composition	activation energy of diffusion (experimental) [eV]
Si (tritium isotope, slow hydrogen species, intrinsic float-zone Si, for H, 673 to 773 K)	0.53
Mo (Im-3m, bcc, self-diffusion, sum of vacancy formation and migration energies, for Mo)	4.5
Si (substitutional mechanism, for Au)	2.04
Si (for Bi)	4.12
InSb (average D at low Zn concentration, for Zn)	0.7
Si (polycrystal, intragrain diffusion, B-doped, for H)	0.56
TiSi2 (for As, 823 to 1073 K)	1.8
Zr76Fe24 (amorphous, relaxed (pre-annealed) amorphous alloy, for Zr)	3.2
Si (low doping concentration, for Ga)	3.5
Y (from relaxation near 500 K, for H, 500 K)	0.51
Ni (fcc, for H)	0.4
NaCl (saturation diffusion coefficient, for Cd, 548 to 773 K)	0.92
Fe (lattice self-diffusion, coarse-grained, for Fe)	2.5
Nb (effective, alloy with 0.4 at.% H and 0.8 at.% N, for H, 250 to 330 K)	0.119
GaAs (film, GaAs limit of GaAs/AlAs interdiffusion, As-rich anneal, for Al, 1123 to 1373 K)	4.3
Fe (austenite (γ, fcc), for Fe)	2.9401